Reported measurements

ZnO (zincite, theoretical, from X-ray diffraction, 298 K) was studied experimentally, and its density equals 5.7 g/cm³.
Si3N4 (ceramic, bulk density) was studied experimentally, and its density equals 3.2 g/cm³.
SiC (β, CVD pyrolytic) was studied experimentally, and its density equals 3.2 g/cm³.
As measured, TlSn2I5 is found to have a density of 6.1 g/cm³.
ZrSiO4 (I41/a, reidite, scheelite type) was studied experimentally, and its density equals 5.2 g/cm³.
As measured, CaZn2(PO4)2(H2O)2 (parascholzite, measured specific gravity) is found to have a density of 3.1 g/cm³.
As measured, MnB (orthorhombic, theoretical density) is found to have a density of 6.4 g/cm³.
RbHoSiS4 (orthorhombic, calculated from X-ray cell) was studied experimentally, and its density equals 3.8 g/cm³.
As measured, Hg3Te2Br2 (cubic, calculated from X-ray cell) is found to have a density of 7.6 g/cm³.
CeTbPbSi2S8 (trigonal, calculated from X-ray cell) was studied experimentally, and its density equals 4.5 g/cm³.
In(OH)3 was studied experimentally, and its density equals 4.4 g/cm³.
As measured, LiCa2Mn2Si5O14(OH) (lithiomarsturite, measured specific gravity, natural sample) is found to have a density of 3.3 g/cm³.
As measured, Ge1.3Sn0.7Sb2Te5 (trigonal) is found to have a density of 6.5 g/cm³.
As measured, Y (hexagonal, 300 K) is found to have a density of 4.5 g/cm³.
(NPF2)4 (P21/c, monoclinic, high-temperature form) was studied experimentally, and its density equals 2.2 g/cm³.
Fe2O3 (haematite (α)) was studied experimentally, and its density equals 5.3 g/cm³.
Co3(AsO4)2(H2O)8 (erythrite, printed as specific gravity) was studied experimentally, and its density equals 3.1 g/cm³.
Ta (film, 10.1 nm layer in multilayer) was studied experimentally, and its density equals 17 g/cm³.
Fe6(PO4)4(OH)6(H2O)7 (tinticite) was studied experimentally, and its density equals 2.8 g/cm³.
Pb2SiO4 was studied experimentally, and its density equals 7.6 g/cm³.
As measured, Ag2S (acanthite, printed as specific gravity) is found to have a density of 7.3 g/cm³.
W (average specific gravity) was studied experimentally, and its density equals 19 g/cm³.
Sn2P2Te6 was studied experimentally, and its density equals 6.2 g/cm³.
CuTbPbS3 (orthorhombic) was studied experimentally, and its density equals 6.7 g/cm³.
Ar (solid, 77 K) was studied experimentally, and its density equals 1.6 g/cm³.
FeCO3 (R-3c, siderite) was studied experimentally, and its density equals 3.9 g/cm³.
Yb2SnSe5 (tetragonal) was studied experimentally, and its density equals 6.8 g/cm³.
Pu3U (eta, tetragonal, from X-ray cell) was studied experimentally, and its density equals 17 g/cm³.
Sc11B305 (theoretical density) was studied experimentally, and its density equals 2.5 g/cm³.
As measured, (NH4)3ZnCl5 (298 K) is found to have a density of 1.8 g/cm³.
AgBiSe2 (room-temperature phase, hexagonal, 298 K) was studied experimentally, and its density equals 7.9 g/cm³.
Zr5Si3 (P63/mcm, Mn5Si3 type) was studied experimentally, and its density equals 5.9 g/cm³.